Reported measurements

Researchers measured Pt3Pb (A1 or L1_2) and found that its unit cell is a = 4.05 Å.
Researchers measured Sm6MnGe2S14 (hexagonal) and found that its unit cell is c = 5.789 Å.
Researchers measured Os (hexagonal, 291 K) and found that its unit cell is a = 2.736 Å, c = 4.319 Å.
Researchers measured MgBr2(H2O)6 (powder, monoclinic) and found that its unit cell is a = 10.29 Å, b = 7.334 Å, c = 6.211 Å.
When KGa(PO3)4 (monoclinic) is measured, the unit cell is a = 5.138 Å, b = 12.29 Å, c = 16.802 Å.
Researchers measured Tl2Se (film, SeTl2 type, tP30) and found that its unit cell is a = 8.54 Å, c = 12.7 Å.
Researchers measured Cr0.4Fe0.6Ge4 (powder, pseudo-tetragonal, β-NiHg4-related, synthesized at 6 GPa, quenched, 298 K) and found that its unit cell is a = 11.055 Å, b = 10.865 Å, c = 5.529 Å.
Researchers measured Nb0.66Hf0.34 (cubic, annealed at 1000 C and quenched) and found that its unit cell is a = 3.36 Å.